Values from experiment

SiC (at 589 nm, along c) by measurement -> refractive index 2.69
Ga0.18Al0.82As (300 K) by measurement -> refractive index 2.9
Ni (film, at 540 nm, evaporated) by measurement -> refractive index 1.85
KCaCl3 (at 589 nm, chlorocalcite, mean index, very low birefringence) by measurement -> refractive index 1.568
KNbO3 (at 514 nm, in the basal plane, 298 K) by measurement -> refractive index 2.33
H6K3Al5(PO4)8(H2O)18 (at 589 nm, taranakite, in the basal plane) by measurement -> refractive index 1.508
ZnRb2(SO4)2(H2O)6 (at 589 nm, middle principal value, 298 K) by measurement -> refractive index 1.4884
Cs2Pt(NO2)4Cl2 (isomer with Cl trans to Cl, greatest principal value) by measurement -> refractive index 1.807
Cu (at 650 nm) by measurement -> refractive index 0.365
Al2O3 (at 589 nm, corundum, mean index) by measurement -> refractive index 1.76
Y4Al(SiO4)2(OH)2F5 (P1, at 589 nm, kuliokite-(Y), greatest principal value) by measurement -> refractive index 1.703
Se (film, mean over transparent range, 0.7 to beyond 25 um) by measurement -> refractive index 2.5
CsBr (at 3000 nm) by measurement -> refractive index 1.67
BaMg(CO3)2 (R32, at 589 nm, norsethite, natural, along c) by measurement -> refractive index 1.517
Si (at 550 nm) by measurement -> refractive index 4.07
Ca2Al2SiO2(OH)10(H2O)2.25 (R-3m, at 589 nm, strätlingite, in the basal plane) by measurement -> refractive index 1.534
CsI (at 565 nm, Tl-activated) by measurement -> refractive index 1.79
K2SO4 (visible light, dry salt) by measurement -> refractive index 1.49
HgI2 (at 589 nm, red, in the basal plane, 298 K) by measurement -> refractive index 2.71
SiO2 (at 589 nm, low cristobalite (tetragonal), in the basal plane) by measurement -> refractive index 1.487
KAl3Si3O10(OH)F (at 589 nm, mica, least principal value) by measurement -> refractive index 1.552
Fe3O4 (at 550 nm) by measurement -> refractive index 2.58
CuCl2(H2O)2 (at 589 nm, eriochalcite, least principal value) by measurement -> refractive index 1.646
SiO2 (quartz, approximate, visible light) by measurement -> refractive index 1.54